Laboratory data

BeBaF4 (at 589 nm, least principal value) | measured | refractive index 1.447
(Pt(NH3)4)(Pt(NO2)2Br2) (isomer with NO2 trans to NO2, least principal value) | measured | refractive index 1.726
SiO2 (at 768 nm, α-quartz, along c, 298 K) | measured | refractive index 1.5479
Fe3(PO4)2(H2O)8 (at 589 nm, vivianite, least principal value) | measured | refractive index 1.58
Pt(NH3)2(NO2)2 (at 589 nm, middle principal value) | measured | refractive index 1.779
Tb2O3 (ceramic) | measured | refractive index 1.94
TiO2 (P42/mnm, rutile) | measured | refractive index 2.73
Ag3Br2I (at 589 nm) | measured | refractive index 2.299